Experiments find that CaAl2Si3O10(H2O)3 (at 589 nm, scolecite, least principal value) has a refractive index of 1.51.

Experiment gives Na6CO3(SO4)2 (at 589 nm, burkeite, middle principal value) a refractive index of 1.489.

Experiments find that CaAl2Si2O8 (P21212, at 589 nm, orthorhombic, greatest principal value) has a refractive index of 1.584.

Experiment gives Cs2Mn(SO4)2(H2O)6 (P21/c, at 656.3 nm, Tutton salt, greatest principal value, 298 K) a refractive index of 1.4999.

Experiment gives Cu3(CO3)2(OH)2 (at 589 nm, azurite) a refractive index of 1.758.

Experiments find that TiO2 (Pbca, at 579 nm, brookite, least principal value, 298 K) has a refractive index of 2.59.

Experiments find that SrCaB14O20(OH)6(H2O)5 (P21/c, at 589 nm, strontioginorite, middle principal value) has a refractive index of 1.524.

Experiments find that Li2Na4Fe2Si12O30 (at 589 nm, emeleusite, middle principal value) has a refractive index of 1.597.

Experiments find that MoSi2 (I4/mmm, at 619.9 nm, C11b, in the basal plane) has a refractive index of 4.744.

Experiments find that (NH4)4Ce(SO4)4(H2O)2 (at 589 nm, greatest principal value) has a refractive index of 1.606.

Experiment gives Na2H2P2O6(H2O)6 (at 671 nm, least principal value) a refractive index of 1.4822.

Experiment gives As5Ge35S60 (amorphous, film, at 1550 nm, as-deposited, normal-incidence evaporation) a refractive index of 2.42.